- Mo2N (cubic fcc): superconducting temperature (experimental) 5 K
- HoNi2B2C0.97 (polycrystal, approximate, upper transition, re-entrant near 5 K): superconducting temperature (experimental) 7 K
- TbSr2Cu2.7Mo0.3O7 (P4/mmm, 123, maximum Tc; O7-delta): superconducting temperature (experimental) 80 K
- Gd1.2Mo6Se8 (ceramic, Chevrel phase): superconducting temperature (experimental) 5.5 K
- Tl2Ba2CaCu2O8 (Tl2212, maximum, at optimum oxygen content): superconducting temperature (experimental) 110 K
- La0.09Y0.91B6: superconducting temperature (experimental) 6.8 K
- HgBa2CuO4 (nominal oxygen content, optimum Tc): superconducting temperature (experimental) 94 K
- Be40Zr60 (amorphous, metallic glass): superconducting temperature (experimental) 2.1 K